Experimental results

compound, source, unit cell
"Pd3Ta (I4/mmm, D022)", measured, "a = 3.88 Å, c = 7.978 Å"